Measured properties

## CuFeS2 (I-42d, for Fe)
Measured results
ordered moment: 3.9 μB

## Sr2CuO2Cl2 (extrapolated to 0 K, averaged over sample volume, for Cu)
Measured results
ordered moment: 0.34 μB

## MnGeO3 (Pbca, orthopyroxene (enstatite type), second Mn sublattice, for Mn, 1.1 K)
Measured results
ordered moment: 4.3 μB

## LaVO3 (distorted perovskite, for V, 4.2 K)
Measured results
ordered moment: 1.3 μB

## BaCu2Si2O7 (very low temperature, for Cu)
Measured results
ordered moment: 0.16 μB

## CeOs2Al10 (for Ce)
Measured results
ordered moment: 0.3 μB

## SrFeO3 (approximate value, for O)
Measured results
ordered moment: 0.3 μB

## Fe (Fm-3m, γ (fcc), antiferromagnetic ground state, for Fe)
Measured results
ordered moment: 0.5 μB

## NpC (for Np)
Measured results
ordered moment: 2.1 μB

## Y(Mn0.4Fe0.6)12 (I4/mmm, 8f site, average over Mn and Fe, for Mn/Fe, 78 K)
Measured results
ordered moment: 0.6 μB

## Fe (γ, approximate, antiferromagnetic ground state, for Fe)
Measured results
ordered moment: 0.5 μB

## Er0.9Tb0.1 (basal-plane component of cone, average per rare-earth atom, in the basal plane, 4.2 K)
Measured results
ordered moment: 4.7 μB

## UPd2Al3 (for U, along [100])
Measured results
ordered moment: 0.83 μB